As measured, PuO2 (theoretical full density) is found to have a density of 11.46 g/cm³.

LaP (cubic) was studied experimentally, and its density equals 5.18 g/cm³.

VB2 (hexagonal) was studied experimentally, and its density equals 5.05 g/cm³.

YPrPbSi2S8 (trigonal, calculated from X-ray cell) was studied experimentally, and its density equals 4.133 g/cm³.

As measured, CeFCO3 (bastnaesite) is found to have a density of 4.9 g/cm³.

Cu3VS4 (sulvanite) was studied experimentally, and its density equals 4 g/cm³.

MgF2 (Irtran 1) was studied experimentally, and its density equals 3.18 g/cm³.

NaClO4 was studied experimentally, and its density equals 2.499 g/cm³.

HgI2 (red tetragonal, 298 K) was studied experimentally, and its density equals 6.28 g/cm³.

As measured, BiNb5O14 is found to have a density of 4.948 g/cm³.

As measured, ThC (fcc) is found to have a density of 10.65 g/cm³.

CuAlGeSe4 (tetragonal) was studied experimentally, and its density equals 4.75 g/cm³.

FeSi (cubic, 298 K) was studied experimentally, and its density equals 6.1 g/cm³.

Ca3Si2O7 (P21/c, rankinite, directly measured) was studied experimentally, and its density equals 2.97 g/cm³.

As measured, HfC (ceramic, listed as bulk density) is found to have a density of 12.2 g/cm³.

CO (β, 65 K) was studied experimentally, and its density equals 0.929 g/cm³.